| Material | $E_g$ (eV) |
|---|---|
| K₂Ag₂SnS₄ | 2.66 |
| LiLa₃SnS₇ | 2.4 |
| CsInSnS₄ | 2.92 |
| Sr₂SnS₅ | 2.38 |